Table 5. Bandgap of some solids
Material	Eg (eV)
CuYO2	3.5
CuSbSe2	1.1